compound, source, shear modulus [GPa]
SiC (isotropic average), lab-measured, 196
W (drawn), lab-measured, 148
"Ru (P63/mmc, hcp)", lab-measured, 172
"U (polycrystal, as cast, 298 K)", lab-measured, 83.4